Q: What piezoelectric coefficient d33 has been measured for Pb0.92La0.08Zr0.65Ti0.35O3 (ceramic)?
A: 682 pC/N.

Q: What piezoelectric coefficient d33 has been measured for BaTiO3 (tetragonal)?
A: 85 pC/N.

Task: give the experimental result for PbZr0.52Ti0.48O3 (film, effective, poled sol-gel film on Pt/Si, maximum at 3 V dc bias, along c).
Answer: piezoelectric coefficient d33 130 pC/N

Q: What piezoelectric coefficient d33 has been measured for K0.5Na0.5NbO3 (flux grown)?
A: 160 pC/N.

Q: What piezoelectric coefficient d33 has been measured for Bi0.4725Na0.4725Ba0.055TiO3 (highest value observed, along [001])?
A: 450 pC/N.

Q: What piezoelectric coefficient d33 has been measured for ((K0.5Na0.5)0.98Ag0.02(Nb0.96Sb0.04)O3)0.97((Bi0.5Na0.5)ZrO3)0.03 (ceramic, 001-textured, F001 98%)?
A: 550 pC/N.

Q: What piezoelectric coefficient d33 has been measured for Na0.5K0.5NbO3 (ceramic, hot-pressed, poled)?
A: 127 pC/N.

Task: give the experimental result for K0.5Na0.5Nb0.99Mn0.01O3 (film, perovskite, effective value from slope of field-induced strain curve, film clamped on Pt/TiOx/SiO2/Si substrate, 298 K).
Answer: piezoelectric coefficient d33 102 pC/N

Q: What piezoelectric coefficient d33 has been measured for PbTiO3 (ceramic, poled, thickness mode)?
A: 58 pC/N.

Q: What piezoelectric coefficient d33 has been measured for Bi0.34Pb0.66Sc0.34Ti0.66O3 (film, perovskite, effective value, substrate-clamped sol-gel film on (100) Nb-doped SrTiO3)?
A: 130 pC/N.